Laboratory data

According to lab measurements, Al2O3 (R-3c, ceramic, corundum, 273 to 1273 K) has a linear thermal expansion coefficient of 8.15 10⁻⁶/K. According to lab measurements, BeO (ceramic, 99.9% pure, 298 to 1273 K) has a linear thermal expansion coefficient of 9 10⁻⁶/K. In the laboratory, Fe (373 K) shows a linear thermal expansion coefficient of 12 10⁻⁶/K. According to lab measurements, (La0.2Y0.2Sm0.2Eu0.2Gd0.2)2Zr2O7 (ceramic) has a linear thermal expansion coefficient of 11 10⁻⁶/K. According to lab measurements, Bi (100 K) has a linear thermal expansion coefficient of 12 10⁻⁶/K. According to lab measurements, Ge (Fd-3m, diamond, 100 K) has a linear thermal expansion coefficient of 2.5 10⁻⁶/K. According to lab measurements, Ag2SO4(NH3)4 (P-421c, in the basal plane, 273 K) has a linear thermal expansion coefficient of 21.9 10⁻⁶/K. In the laboratory, IrO2 (in the basal plane, 300 K) shows a linear thermal expansion coefficient of 3.8 10⁻⁶/K. In the laboratory, Al2O3 (ceramic, substrate ceramic) shows a linear thermal expansion coefficient of 6.8 10⁻⁶/K. According to lab measurements, TiO2 (ceramic, commercial substrate) has a linear thermal expansion coefficient of 9 10⁻⁶/K. In the laboratory, KH2PO4 (KDP type, mean over the temperature range investigated, in the basal plane) shows a linear thermal expansion coefficient of 26.9 10⁻⁶/K. According to lab measurements, FeO (373 to 1273 K) has a linear thermal expansion coefficient of 15.2 10⁻⁶/K. According to lab measurements, Y2O3 (273 to 1273 K) has a linear thermal expansion coefficient of 8.2 10⁻⁶/K. In the laboratory, Mg2Al4Si5O18 (ceramic, cordierite, textured, extruded from talc and kaolin, fired at 1400 C, along perpendicular to extrusion, 298 to 1273 K) shows a linear thermal expansion coefficient of 1.9 10⁻⁶/K. In the laboratory, Pt0.768Rh0.205Au0.027 (293 to 373 K) shows a linear thermal expansion coefficient of 8.36 10⁻⁶/K. In the laboratory, NaTl (293 K) shows a linear thermal expansion coefficient of 28 10⁻⁶/K. In the laboratory, Al2TiO5 (ceramic, grain size 15 um, microcracked) shows a linear thermal expansion coefficient of -1 10⁻⁶/K. In the laboratory, Yb (Fm-3m, fcc, 273 to 298 K) shows a linear thermal expansion coefficient of 25 10⁻⁶/K. According to lab measurements, LiAlSi2O6 (β-spodumene, along a, 298 to 873 K) has a linear thermal expansion coefficient of -2.4 10⁻⁶/K. In the laboratory, Si3N4 (P63/m, β, 273 to 1273 K) shows a linear thermal expansion coefficient of 3.39 10⁻⁶/K. In the laboratory, Mg (approximate value) shows a linear thermal expansion coefficient of 26 10⁻⁶/K. In the laboratory, SiC (ceramic, sintered and hot isostatically pressed, 293 to 1273 K) shows a linear thermal expansion coefficient of 4.9 10⁻⁶/K. In the laboratory, SiC (hexagonal, 300 K) shows a linear thermal expansion coefficient of 2.8 10⁻⁶/K. In the laboratory, Ni (273 to 373 K) shows a linear thermal expansion coefficient of 12.6 10⁻⁶/K.